Experimental results

Ga2O3 (C2/m, 1e+18 carriers per cm³, β, n-type, Sn-doped, floating-zone grown in dry air, Hall, 298 K) was studied experimentally, and its electron mobility equals 80 cm²/(V s).
As measured, InAs (F-43m, zincblende, donor density about 1e15 cm-3, 77 K) is found to have an electron mobility of 300000 cm²/(V s).
ScN (film, 2.7e+20 carriers per cm³, n-type, polycrystalline layer, Hall) was studied experimentally, and its electron mobility equals 8 cm²/(V s).
As measured, ZnO (3.6e+16 carriers per cm³, n-type, undoped, melt-grown, Hall, 78 K) is found to have an electron mobility of 298 cm²/(V s).
Ga2O3 (C2/m, film, 5e+15 carriers per cm³, β, lightly Si-doped, MOCVD-grown, Hall, 298 K) was studied experimentally, and its electron mobility equals 146 cm²/(V s).
SiC (P63mc, 1e+16 carriers per cm³, 4H, n-type, carriers is donor density, in the basal plane, 300 K) was studied experimentally, and its electron mobility equals 800 cm²/(V s).
As measured, Bi2Te3 (film, 2.7e+19 carriers per cm³, n-type, in film plane, mixed (00l) + (1011) orientation, 298 K) is found to have an electron mobility of 79 cm²/(V s).
As measured, BiVO4 (n-type, approximate) is found to have an electron mobility of 0.2 cm²/(V s).
GaP (impurity concentration 1e16 cm-3, 300 K) was studied experimentally, and its electron mobility equals 90 cm²/(V s).
As measured, SiC (P63mc, 2.5e+18 carriers per cm³, 6H, n-type, nitrogen doped, compensated, Hall, 298 K) is found to have an electron mobility of 72 cm²/(V s).
As measured, ZnSe (undoped, 300 K) is found to have an electron mobility of 530 cm²/(V s).
ZnTe (n-type, strongly illuminated) was studied experimentally, and its electron mobility equals 340 cm²/(V s).
As measured, Ga0.12In0.88P0.75As0.25 (film, epitaxial layer on InP, 77 K) is found to have an electron mobility of 14500 cm²/(V s).
SnO2 (film, 3.6e+19 carriers per cm³, oxygen-deficient SnOx, undoped, spray-deposited) was studied experimentally, and its electron mobility equals 6.4 cm²/(V s).
ZnO (melt-grown, peak value, Hall, 80 K) was studied experimentally, and its electron mobility equals 480 cm²/(V s).
BaSnO3 (film, La-doped, approximate value, Hall, 298 K) was studied experimentally, and its electron mobility equals 67 cm²/(V s).
AlAs (zincblende, drift, 300 K) was studied experimentally, and its electron mobility equals 294 cm²/(V s).
As measured, InSb (high-purity n-type, highest value, 298 K) is found to have an electron mobility of 78000 cm²/(V s).
As measured, InP (6.2e+07 carriers per cm³, Fe-doped semi-insulating, annealed 900 C 50 h, cooled 1 C/min, Hall, 298 K) is found to have an electron mobility of 3640 cm²/(V s).
As measured, Cd0.18Hg0.82Te (film, 6.7e+16 carriers per cm³, n-type, as-grown by MBE at 160 C, lower Hg flux, Hall, 300 K) is found to have an electron mobility of 2800 cm²/(V s).
As measured, ZnO (film, 2.8e+19 carriers per cm³, Sb-doped, 1 at.% Sb target, 3e-2 mbar O2, Hall, 298 K) is found to have an electron mobility of 36 cm²/(V s).
As measured, CsBi4Te6 (1.2e+19 carriers per cm³, n-type, 1.0% Te doped, 123 K) is found to have an electron mobility of 1260 cm²/(V s).
Ga2O3 (β, n-type, floating zone, along b) was studied experimentally, and its electron mobility equals 46 cm²/(V s).
Ga2O3 (C2/m, 5e+17 carriers per cm³, β, undoped, floating-zone-grown, Hall, 298 K) was studied experimentally, and its electron mobility equals 88 cm²/(V s).
SnS (orthorhombic) was studied experimentally, and its electron mobility equals 13 cm²/(V s).
As measured, C (Fd-3m, film, diamond, homoepitaxial, P-doped at 2e15 cm-3, 298 K) is found to have an electron mobility of 1060 cm²/(V s).
As measured, In0.53Ga0.47As (film, 1.4e+15 carriers per cm³, epitaxial layer on InP, 300 K) is found to have an electron mobility of 6600 cm²/(V s).
As measured, GaAs (1e+17 carriers per cm³, low field, doping density 1e17 cm-3, 300 K) is found to have an electron mobility of 3500 cm²/(V s).
As measured, Ba7.93Ga15.76Ge0.08Sn30.24 (I-43m, 2.8e+19 carriers per cm³, type-VIII clathrate, n-type, Hall, 300 K) is found to have an electron mobility of 67 cm²/(V s).
As measured, Ga0.47In0.53As (film, MOCVD layer, n about 1e15 cm-3 at 300 K, 77 K) is found to have an electron mobility of 64000 cm²/(V s).
As measured, AlP (highest experimental value, Hall, 300 K) is found to have an electron mobility of 80 cm²/(V s).
As measured, InP (film, 3.6e+15 carriers per cm³, undoped, 3 um GSMBE layer, Hall, 77 K) is found to have an electron mobility of 31500 cm²/(V s).